Reported measurements

InAs0.82Sb0.18 (polycrystal, 3.7e+16 carriers per cm³, macrocrystalline, zone refined, 300 K) | measured | electron mobility 28400 cm²/(V s)
GaP (7.3e+17 carriers per cm³, n-type, 293 K) | measured | electron mobility 108 cm²/(V s)
Si (4e+20 carriers per cm³, n-type, heavily doped) | measured | electron mobility 30 cm²/(V s)
CuInSe2 (film, 1e+13 carriers per cm³, slightly In-rich, n-type) | measured | electron mobility 15 cm²/(V s)